Laboratory data

compound, source, density [g/cm³]
"NiAs (P63/mmc, nickeline, given as specific gravity)", experimental, 7.78
Fe2SiO4 (fayalite), experimental, 4.404
Cu0.54Ni0.46, experimental, 8.9
K2Sn2S5 (monoclinic), experimental, 3.35
Sb2O4 (cervantite), experimental, 6.59
"Sc2S3 (orthorhombic, 298 K)", experimental, 2.91
"TeO2 (film, anodic passive film on the metal)", experimental, 5
Ag8SnSe6 (cubic), experimental, 7.06
TiC (directly measured density), experimental, 4.93
"Ca3(PO4)2 (powder, amorphous powder)", experimental, 3.14
PbCl2 (273 K), experimental, 5.899
"CuSe (P63/mmc, klockmannite, calculated from X-ray cell)", experimental, 6.12
"Ta2GaC (P63/mmc, theoretical density from lattice parameters)", experimental, 13.05
"K4MnCl6 (R-3c, K4CdCl6 type)", experimental, 2.303
(H3O)2Al22O34 (β-Al2O3), experimental, 3.168
Cr3C2 (orthorhombic), experimental, 6.68